Experimental results

[measured] ZnTe (film, 1.5e+17 carriers per cm³, zincblende, polycrystalline, 1 at.% Cu, annealed 300 C, Hall, 298 K): hole mobility = 6.7 cm²/(V s)
[measured] Si (amorphous): hole mobility = 0.05 cm²/(V s)
[measured] InSb (5.8e+15 carriers per cm³, p-type, bulk of a bicrystal, NA-ND given as carriers, 77 K): hole mobility = 4600 cm²/(V s)
[measured] GaSb (approximate): hole mobility = 800 cm²/(V s)
[measured] GaN (film, 2.2e+17 carriers per cm³, p-type, Mg-doped, MBE-grown, before annealing, Hall, 300 K): hole mobility = 3.7 cm²/(V s)
[measured] GaSb (film, p-type MBE film on GaAs, 4-6e16 carriers per cm3, 300 K): hole mobility = 670 cm²/(V s)
[measured] InSb (film, 1e+17 carriers per cm³, p-type evaporated film, approximate, 298 K): hole mobility = 500 cm²/(V s)
[measured] Mg2Ge: hole mobility = 100 cm²/(V s)
[measured] (ZrO2)0.9(Y2O3)0.1 (Fm-3m, fluorite, 1073 K): hole mobility = 4.9e-05 cm²/(V s)
[measured] WSi2 (P6222, CrSi2 type, hexagonal, 300 K): hole mobility = 220 cm²/(V s)
[measured] InSb (3e14 to 1e15 carriers per cm3, Hall, 78 K): hole mobility = 10000 cm²/(V s)
[measured] Pb0.976Eu0.024Se (film, 8.1e+16 carriers per cm³, p-type, epilayer on BaF2, Se enriched, Hall coefficient at 1 T, Hall, 77.4 K): hole mobility = 2800 cm²/(V s)
[measured] ZnSiAs2 (1e+14 carriers per cm³, 298 K): hole mobility = 45 cm²/(V s)
[measured] SiC (4H, along c, 298 K): hole mobility = 120 cm²/(V s)
[measured] B (tetragonal, 298 K): hole mobility = 1 cm²/(V s)
[measured] SiC (P63mc, 6H, low doped, approximate value): hole mobility = 100 cm²/(V s)